Values from experiment

Q: What standard entropy has been measured for Ba(BrO3)2?
A: 242.67 J/(mol K).

Task: give the experimental result for KFe3AlSi3O10(OH)2 (annite, 298 K).
Answer: standard entropy 414 J/(mol K)

Q: What standard entropy has been measured for Ho(OH)3 (298 K)?
A: 130.03 J/(mol K).

Q: What standard entropy has been measured for CuS (298 K)?
A: 66.5 J/(mol K).

Task: give the experimental result for As2S3 (α, orpiment, 298.15 K).
Answer: standard entropy 163.8 J/(mol K)

Task: give the experimental result for NbC (298 K).
Answer: standard entropy 35.1 J/(mol K)

Q: What standard entropy has been measured for Ca(H2PO4)2?
A: 190 J/(mol K).

Q: What standard entropy has been measured for MgCO3 (R-3c, magnesite, 298.15 K)?
A: 65.09 J/(mol K).

Task: give the experimental result for Ca.
Answer: standard entropy 43.07 J/(mol K)

Task: give the experimental result for CaB2O4 (298 K).
Answer: standard entropy 105.9 J/(mol K)

Task: give the experimental result for SiO2 (c II, crystalline form stable below 848 K, 298.15 K).
Answer: standard entropy 41.46 J/(mol K)

Task: give the experimental result for MgBr2.
Answer: standard entropy 117.15 J/(mol K)

Task: give the experimental result for Ti (298 K).
Answer: standard entropy 30.7 J/(mol K)

Task: give the experimental result for Sr2TiO4 (298 K).
Answer: standard entropy 159 J/(mol K)

Task: give the experimental result for Na2Al2Si1.7O7.4(H2O)2.3 (298 K).
Answer: standard entropy 369.95 J/(mol K)

Q: What standard entropy has been measured for Mg2Si (298 K)?
A: 81.6 J/(mol K).